Values from experiment

formula, source, defect level below the conduction band [eV]
"GaAs (V-related electron trap, V on Ga site, acceptor, for V)", experimental, 0.14
"Si (radiation-induced defect, for A center)", experimental, 0.17
"Si (electron-irradiated, oxygen-containing silicon, for A-center (oxygen-vacancy complex))", experimental, 0.17
"SiC (P63mc, film, 4H, acceptor, hexagonal Si site, for Ti)", experimental, 0.13